According to lab measurements, CdS (for Cu, 419 to 573 K) has an activation energy of diffusion of 0.96 eV. According to lab measurements, Si (mean of several measurements, above about 800 C, for In) has an activation energy of diffusion of 3.8 eV. According to lab measurements, Au (for Au) has an activation energy of diffusion of 1.8 eV. In the laboratory, SiO2 (amorphous, film, ion implanted, N2, for As) shows an activation energy of diffusion of 4.7 eV.